Values from experiment

composition, source, core-level binding energy [eV]
"KAl3Si3O10(OH)2 (muscovite, 2p, for Al)", experimental, 74.25
"Mn (3p, for Mn)", experimental, 47
"Ta2O5 (1s, referenced to C 1s at 285.0 eV, for O)", experimental, 530.8
"K3Mn(CN)6 (3p, for Mn)", experimental, 50
"CdF2 (3d5/2, for Cd)", experimental, 405.8
"WO3 (amorphous, film, 4f5/2, for W)", experimental, 38.2
"YBa2Cu3O7 (film, Cu 2p, Br-etched surface, for Cu)", experimental, 933.6
"Rb (2s, for Rb)", experimental, 2065
"Cu3BiS3 (2s, after surface cleaning, for S)", experimental, 225.84
"NiO (2p3/2 main line, thermally grown oxide, for Ni)", experimental, 854.8
"Bi (4d5/2, for Bi)", experimental, 440.1
"W (4s, for W)", experimental, 595
"In (4d, for In)", experimental, 16
"Ag (3p3/2, relative to Fermi level, for Ag)", experimental, 573
"Cu3BiS3 (2s, before surface cleaning, for S)", experimental, 225.71
"Nb2O5 (Nb 4p, for Nb)", experimental, 35